Values from experiment

compound, source, Debye temperature [K]
"Cu (low-temperature limit, calorimetric)", measured, 345.6
"V (Im-3m, bcc, calorimetric)", measured, 380
"C (graphite, 0 K)", measured, 402
Th0.99U0.01 (calorimetric), measured, 161.9
Fe (value used to scale measured specific heat to Debye curve), measured, 453
Pt (elastic), measured, 228
Ag (calorimetric), measured, 228
"Cu (high-temperature value from specific heat, calorimetric)", measured, 310
"KCl (Debye fit to specific heat over the temperature range, calorimetric, 23 to 550 K)", measured, 230
"Li (Debye fit to heat capacity at T near Debye temperature, calorimetric)", measured, 430
"CsCl (Pm-3m, CsCl type, Hill average from single-crystal constants, elastic, 298 K)", measured, 160.5
"Ar (Fm-3m, fcc, 0 K)", measured, 92